{"formula": "Fe3O4 (Fd-3m, magnetite, vs α-Fe; 461 kOe sextet, stoichiometric, for Fe, 298 K)", "source": "measured", "isomer shift [mm/s]": 0.72}
{"formula": "EuSn3 (against Eu2O3, for Eu, 4.2 K)", "source": "measured", "isomer shift [mm/s]": -10.9}
{"formula": "FeAl2O4 (Fd-3m, spinel, relative to stainless steel; Fe2+ on A site, for Fe)", "source": "measured", "isomer shift [mm/s]": 1.1}
{"formula": "Sb2O3 (relative to InSb, for Sb, 4 K)", "source": "measured", "isomer shift [mm/s]": -3.02}
{"formula": "Ba0.4La0.6CoO3 (relative to Fe metal; high-energy line, high-spin trivalent site, for Fe, 577 K)", "source": "measured", "isomer shift [mm/s]": 0.3}
{"formula": "Cu2SiTe3 (relative to ZnTe, for Te, 130 K)", "source": "measured", "isomer shift [mm/s]": 0.18}
{"formula": "WS2 (against W metal at 10 K, 100.1 keV transition, for W, 10 K)", "source": "measured", "isomer shift [mm/s]": 0.054}
{"formula": "Fe7S8 (monoclinic pyrrhotite, relative to metallic Fe, 31.1 T sextet, for Fe, 80 K)", "source": "measured", "isomer shift [mm/s]": 0.79}
{"formula": "Fe2SiO4 (Fd-3m, γ, spinel, against Fe metal; octahedral Fe2+; quenched from 8 GPa, for Fe, 298 K)", "source": "measured", "isomer shift [mm/s]": 1.09}
{"formula": "SnCl2 (relative to SnO2, for Sn)", "source": "measured", "isomer shift [mm/s]": 4.07}
{"formula": "Fe2O3 (R-3c, hematite, relative to metallic iron; natural, in claystone, 1.1 m depth, for Fe)", "source": "measured", "isomer shift [mm/s]": 0.4}
{"formula": "Li13Sn5 (relative to BaSnO3, first 2d site, for Sn, 298 K)", "source": "measured", "isomer shift [mm/s]": 2.04}
{"formula": "Fe3O4 (magnetite, octahedral B site, against metallic iron, in mixture with iron niobates, for Fe, 298 K)", "source": "measured", "isomer shift [mm/s]": 0.614}
{"formula": "FeN0.105 (austenite (fcc), vs α-Fe at RT; Fe with 1 N in first shell, none in second; ordered-structure fit, for Fe)", "source": "measured", "isomer shift [mm/s]": 0.2}
{"formula": "Eu0.1WO3 (relative to EuF3, for Eu, 300 K)", "source": "measured", "isomer shift [mm/s]": 0}